Reported measurements

In the laboratory, BiF3 (298.15 K) shows a standard entropy of 122.6 J/(mol K).

According to lab measurements, KHF2 (alpha, 298 K) has a standard entropy of 104.27 J/(mol K).

According to lab measurements, C60 (fullerene, 298 K) has a standard entropy of 426 J/(mol K).

According to lab measurements, Na3AlF6 (cryolite, 298 K) has a standard entropy of 238.5 J/(mol K).

In the laboratory, CdO (298 K) shows a standard entropy of 55 J/(mol K).

In the laboratory, ZrSiO4 (zircon, 298 K) shows a standard entropy of 84 J/(mol K).

In the laboratory, Cu (native copper, 298 K) shows a standard entropy of 33.14 J/(mol K).

According to lab measurements, Zn(OH)2 (298 K) has a standard entropy of 81.6 J/(mol K).

According to lab measurements, InCl (cubic, 298 K) has a standard entropy of 95 J/(mol K).

According to lab measurements, Cr2O3 (298 K) has a standard entropy of 81.17 J/(mol K).

According to lab measurements, Cd (α, 298 K) has a standard entropy of 51.8 J/(mol K).

In the laboratory, Rh (Fm-3m, fcc, 298 K) shows a standard entropy of 31.556 J/(mol K).